Reported measurements

In the laboratory, CdTe (4 K) shows an exciton binding energy of 10.1 meV.
In the laboratory, TiO2 (P42/mnm, rutile) shows an exciton binding energy of 6 meV.
In the laboratory, ZnO (P63mc, wurtzite, B exciton) shows an exciton binding energy of 59 meV.
According to lab measurements, GaAs (1.2 K) has an exciton binding energy of 4 meV.
According to lab measurements, CdSe (bulk exciton Rydberg) has an exciton binding energy of 15 meV.
According to lab measurements, ZnO (P63mc, zincite, B valence band, 15 to 300 K) has an exciton binding energy of 68 meV.
In the laboratory, Cu2O (Rydberg energy of yellow np series, 4.2 K) shows an exciton binding energy of 92 meV.
According to lab measurements, CdSe (P63mc, wurtzite) has an exciton binding energy of 16 meV.
In the laboratory, AgBr (indirect exciton, n=1) shows an exciton binding energy of 28 meV.
In the laboratory, MgO shows an exciton binding energy of 80 meV.
According to lab measurements, CdSe (A exciton, 1.8 K) has an exciton binding energy of 15 meV.
In the laboratory, InAs (F-43m, zincblende) shows an exciton binding energy of 1 meV.
In the laboratory, GaN shows an exciton binding energy of 24 meV.
According to lab measurements, BN (hexagonal) has an exciton binding energy of 740 meV.
According to lab measurements, CdTe (free exciton) has an exciton binding energy of 10 meV.
In the laboratory, ZnO (P63mc, wurtzite, A exciton, longitudinal) shows an exciton binding energy of 60 meV.
According to lab measurements, TiO2 (P42/mnm, rutile) has an exciton binding energy of 4 meV.
According to lab measurements, AlN has an exciton binding energy of 60 meV.
According to lab measurements, Cu2O has an exciton binding energy of 97.2 meV.
In the laboratory, Ge (free exciton, approximate value) shows an exciton binding energy of 4 meV.
In the laboratory, AlN (low temperature) shows an exciton binding energy of 49 meV.
In the laboratory, InP shows an exciton binding energy of 4.9 meV.
According to lab measurements, BN (P63/mmc, hexagonal, approximate) has an exciton binding energy of 150 meV.
In the laboratory, ZnAs2 (monoclinic, E parallel c, hydrogenic series, along c, 4.2 K) shows an exciton binding energy of 12 meV.
According to lab measurements, ZnS (P63mc, wurtzite, direct, B exciton) has an exciton binding energy of 41 meV.
In the laboratory, CuInS2 (n-type, Cu/In = 0.89, 4.2 K) shows an exciton binding energy of 16 meV.
According to lab measurements, CdS (exciton Rydberg energy) has an exciton binding energy of 29 meV.
According to lab measurements, GaP (direct exciton, not the indirect fundamental edge) has an exciton binding energy of 5 meV.
In the laboratory, GaN (hexagonal) shows an exciton binding energy of 26 meV.
In the laboratory, Ge shows an exciton binding energy of 4.1 meV.
In the laboratory, GaN (P63mc, wurtzite, direct, A exciton) shows an exciton binding energy of 26.7 meV.
In the laboratory, CdS (P63mc, wurtzite, A exciton, from 1s-2s splitting, 4.2 K) shows an exciton binding energy of 28 meV.